compound	heat capacity (measured) [J/(mol K)]
B (β, 298.15 K)	11.32
Mg (hcp, room temperature or 0-100 C mean)	25.4
Al2O3 (ceramic, 293 K)	81.5
As (stable grey form, rhombohedral)	24.7
ZrN (Fm-3m, NaCl type, 298.16 K)	40.38
Se (298 K)	24.98
Dy (P63/mmc, hcp, 293 K)	27.87
Au (300 K)	25.39